Experimental results

Experiment gives NaHSO4 (triclinic, 293 K) a formation enthalpy of -1126 kJ/mol.
Experiment gives DyCl3 (C2/m, monoclinic AlCl3 type, 298 K) a formation enthalpy of -989 kJ/mol.